Reported measurements

formula	unit cell (measured)
ZrC0.7 (298 K)	a = 4.68 Å
Y2C3 (I-43d, polycrystal, Pu2C3 type, 298 K)	a = 8.2 Å
Be2B3 (tetragonal)	a = 7.25 Å, c = 8.46 Å
PdP2 (PdP2 type, mC12, I-centred setting)	a = 6.21 Å
SnSe (β, high-temperature phase, above 800 K)	a = 4.31 Å, b = 11.7 Å, c = 4.31 Å
SiO2 (polycrystal, quartz, natural mineral in ore)	a = 4.92 Å
K2CaCo(NO2)6 (J2_1 or related cubic structure)	a = 10.19 Å
Al3Ni (ε, oP16)	a = 6.61 Å
BaCe0.9Y0.1O3 (powder, orthorhombically distorted perovskite, pseudocubic cell parameter, oxygen content 3-delta)	a = 4.37 Å
SrF2 (host lattice for dilute Eu2+ doping)	a = 5.8 Å
Pb (Fm-3m, polycrystal, fcc, phase in warm-pressed Si-Pb(-Bi) compact)	a = 4.95 Å
Na4.23K0.167Mg0.167Ca3.74Al12.32Si67.68O160 (terranovaite (TER zeolite), hydrated, over 29 H2O per formula unit not in formula)	a = 9.75 Å, b = 23.88 Å, c = 20.07 Å
AgHgSI (low-temperature orthorhombic)	a = 10.16 Å, b = 4.65 Å, c = 9.85 Å
Mg1.0133Fe1.98V0.0067O4 (Fd-3m, ceramic, spinel, quenched from 900 C)	a = 8.38 Å
KB3O3(OH)4(H2O)	a = 15.54 Å, b = 6.82 Å, c = 14.27 Å
Zn0.97Ni0.03O (P63mc, film, wurtzite, nominal Ni content)	a = 3.24 Å, c = 5.19 Å
WS2 (tungstenite, molybdenite type)	a = 3.15 Å, c = 12.36 Å
ErNi2B2C (I4/mmm, 298 K)	c = 10.58 Å
CdAs2O6 (P-31m, PbSb2O6 type)	a = 4.83 Å, c = 4.87 Å
TaC0.984 (γ, 771 K)	a = 4.47 Å
ThAs2O7 (β, orthorhombic)	a = 11.95 Å, b = 13.24 Å, c = 7.38 Å
AsLiMg (F-43m, MgAgAs type)	a = 6.22 Å
Mg12Pr (β, tetragonal, precipitate in aged Mg-Pr alloy)	a = 10.34 Å, c = 5.98 Å
Na0.41(Na0.125Mg0.79Al0.085)2(Al0.79Si0.21)6O12 (P63/m, NAL (new aluminous phase))	a = 8.72 Å, c = 2.77 Å
(NH4)2Ce(NO3)6 (monoclinic, P21/n setting)	a = 13.06 Å, b = 6.84 Å, c = 8.18 Å
Mn2V2O7 (thortveitite type, monoclinic)	a = 6.71 Å, b = 8.73 Å, c = 4.97 Å
EuWO4 (I41/a, scheelite type)	a = 5.41 Å, c = 11.94 Å
Ba3Y2UO9 (cubic perovskite-related)	a = 8.7 Å
BrF3 (148 K)	a = 5.34 Å, b = 7.35 Å, c = 6.61 Å
Fe36Cr15Mo7 (I-43m, χ (α-Mn type), average composition of phase)	a = 8.85 Å
Np (α, Pmcn setting, 298 K)	a = 4.72 Å, b = 4.89 Å, c = 6.66 Å
Mn3Zn0.93N (Pm-3m, polycrystal, antiperovskite, paramagnetic cubic phase, 300 K)	a = 3.9 Å